Laboratory data

In the laboratory, TeCl4 shows a melting point of 225 °C.
According to lab measurements, ThAl3 has a melting point of 1120 °C.
In the laboratory, Mn4B (orthorhombic) shows a melting point of 1285 °C.
In the laboratory, ErI3 shows a melting point of 1020 °C.